Laboratory data

Bi2.5K0.5Nb2O9 (Aurivillius m=2, 298 K) was studied experimentally, and its unit cell equals a = 5.5 Å, b = 5.496 Å, c = 25.252 Å.

Y2(SO4)3(H2O)8 (monoclinic) was studied experimentally, and its unit cell equals a = 13.47 Å, b = 6.67 Å, c = 18.23 Å.